Reported measurements

composition & method & linear thermal expansion coefficient [10⁻⁶/K] \\
\hline
Pt (293 K) & experiment & 8.9 \\
Al23O27N5 (ceramic, spinel-type ALON, mean value to this temperature, 373 K) & experiment & 5.23 \\
Be (polycrystal, commercial wire) & experiment & 11.6 \\
Tb2O3 (bcc, mean) & experiment & 5.3 \\
Zr (commercial purity, typical value) & experiment & 5.22 \\
BaZr0.9Y0.1O3 (cubic perovskite, oxygen-deficient O3-y, 290 to 1200 K) & experiment & 8.4 \\
Be2C (Fm-3m, antifluorite, 298 to 773 K) & experiment & 10.1 \\
Al4.78Si1.22O9.61 (mullite, undoped fused-mullite, x = 0.39, along c, 573 to 1173 K) & experiment & 6.1 \\